Laboratory data

## Si (Fd-3m, diamond, 298 K)
Measured results
standard entropy: 4.497 cal/(mol K)

## SiO2 (low quartz, 298 K)
Measured results
standard entropy: 9.88 cal/(mol K)